composition, source, linear thermal expansion coefficient [10⁻⁶/K]
"Be (hcp, 294 K)", experimental, 12.2
"ZrO2 (P21/c, baddeleyite, mean coefficient on heating, labelled alpha-1000; bulk linear, not along one axis)", experimental, 8.4
InP (550 K), experimental, 4.5
"GaAs (F-43m, zincblende, 300 K)", experimental, 5.98
"Zn (approximate, along c, 298 K)", experimental, 60
B, experimental, 5.4
"NaCl (Fm-3m, NaCl structure, 300 K)", experimental, 40.4
V2AsC (along c), experimental, 14
"Cu (film, electroplated, pyrophosphate bath)", experimental, 16.7
Pd (273 to 373 K), experimental, 11.04
"RbI (Fm-3m, NaCl structure, 100 K)", experimental, 32.5
Nb2AsC, experimental, 7.3
Co (573 to 673 K), experimental, 15.1
"C (P63/mmc, graphite, along c, 100 K)", experimental, 15.4
"WC (polycrystal, 500 K)", experimental, 4.3
"ZrSiO4 (I41/amd, ceramic, zircon, mean up to 500 C)", experimental, 3.8
"LaNb0.8Ta0.2O4 (I41/a, tetragonal scheelite-type, average above the monoclinic-tetragonal transition)", experimental, 9.1
"LaNbO4 (C2/c, fergusonite, Ti-doped on Nb site, 298 to 773 K)", experimental, 13
HfC, experimental, 6.7
"Zn (polycrystal, cast, approximate value)", experimental, 30
"UO2 (Fm-3m, fluorite, 293 to 1698 K)", experimental, 9.38
"NaBr (Fm-3m, rock-salt, 6.072 K)", experimental, 0.0412
"MnF2 (P42/mnm, rutile, along c, 298 K)", experimental, 12.9
"SiC (α, along c)", experimental, 4.7
"BaFe12O19 (P63/mmc, magnetoplumbite, measured on cooling, in the basal plane, 293 K)", experimental, 9
"Ta (Im-3m, bcc)", experimental, 7.5
Rh (873 K), experimental, 11.21
Pb (313 K), experimental, 29.24
Al2O3 (fibre), experimental, 8.5
"Pd (Fm-3m, fcc, 273 K)", experimental, 11.67
"Fe0.44Rh0.56 (well-annealed, provisional recommended values, 100 K)", experimental, 4.6
SiO2 (quartz), experimental, 11